Experimental results

Measurements on WC (hexagonal, 50 g load) yield a microindentation hardness of 2400 kgf/mm². By experiment, one obtains for NiSb2 (nisbite, approximate, natural mineral) a microindentation hardness of 480 kgf/mm². Measurements on TaN (50 g load, 293 K) yield a microindentation hardness of 1300 kgf/mm². By experiment, one obtains for NbAl3 a microindentation hardness of 375 kgf/mm². Measurements on VSi2 (P6222, C40, 100 g load) yield a microindentation hardness of 960 kgf/mm². By experiment, one obtains for W (film, deposited at 1000 °C, second entry at this temperature, 298 K) a microindentation hardness of 300 kgf/mm². Measurements on NiSb (breithauptite, natural mineral, mean value) yield a microindentation hardness of 563 kgf/mm². Measurements on Ga2Te3 (20 g load) yield a microindentation hardness of 237 kgf/mm². Measurements on Cr2B (tetragonal) yield a microindentation hardness of 1250 kgf/mm². By experiment, one obtains for WC (293 K) a microindentation hardness of 1900 kgf/mm². Measurements on CeSi2 yield a microindentation hardness of 520 kgf/mm². By experiment, one obtains for TiB2 (30 g load) a microindentation hardness of 3370 kgf/mm².